{"formula": "La2(SO4)3(H2O)9", "source": "measured", "density [g/cm³]": 2.8}
{"formula": "Al2O3 (R-3c, ceramic, α, 99.9% pure, 3.99 g/cm3, grain size 15-45 um)", "source": "measured", "density [g/cm³]": 4}
{"formula": "N (solid, solidified gas)", "source": "measured", "density [g/cm³]": 1}
{"formula": "Si (298 K)", "source": "measured", "density [g/cm³]": 2.3}
{"formula": "Co2SiO4 (rhombic)", "source": "measured", "density [g/cm³]": 4.6}
{"formula": "HgO (montroydite, specific gravity of mineral)", "source": "measured", "density [g/cm³]": 11}
{"formula": "Ni(BF4)2(H2O)6 (hexagonal)", "source": "measured", "density [g/cm³]": 2.1}
{"formula": "BaMgSi (P4/nmm, anti-PbFCl type, directly measured density)", "source": "measured", "density [g/cm³]": 3.8}
{"formula": "SiO2 (amorphous, Type I, electrically fused quartz)", "source": "measured", "density [g/cm³]": 2.2}
{"formula": "KAlSi3O8 (orthoclase)", "source": "measured", "density [g/cm³]": 2.6}
{"formula": "Fe9(PO4)4(OH)15 (laubmannite)", "source": "measured", "density [g/cm³]": 3.4}
{"formula": "Au (298 K)", "source": "measured", "density [g/cm³]": 19}
{"formula": "MgO (Fm-3m, rock-salt)", "source": "measured", "density [g/cm³]": 3.6}
{"formula": "CaCO3 (aragonite, biogenic crystals from inner ear)", "source": "measured", "density [g/cm³]": 2.9}
{"formula": "Se (grey)", "source": "measured", "density [g/cm³]": 4.8}
{"formula": "Se (trigonal, 300 K)", "source": "measured", "density [g/cm³]": 4.8}